## AlBr3 (298.15 K)
Experimental results
standard entropy: 180 J/(mol K)

## Cs
Experimental results
standard entropy: 85 J/(mol K)

## CrCl3 (hexagonal, 298 K)
Experimental results
standard entropy: 126 J/(mol K)

## KSCN (298 K)
Experimental results
standard entropy: 124 J/(mol K)

## NaNO2 (rhombic, 298 K)
Experimental results
standard entropy: 105 J/(mol K)

## SnSe (298 K)
Experimental results
standard entropy: 86 J/(mol K)

## HfCl4 (298.15 K)
Experimental results
standard entropy: 191 J/(mol K)

## CdI2 (α (C6), 298 K)
Experimental results
standard entropy: 158 J/(mol K)